Measured properties

composition, source, diffusion prefactor D0 [cm²/s]
"Mo (for Mo, 2063 to 2428 K)", measured, 0.38
"Mo (for Ti, 1373 to 1673 K)", measured, 0.000164